Laboratory data

Fe (Im-3m, bcc, saturation flux density) was studied experimentally, and its saturation magnetisation equals 2.16 T. As measured, BaNi0.5Zn0.5Fe17O27 (W-type hexaferrite, 300 K) is found to have a saturation magnetisation of 0.45 T.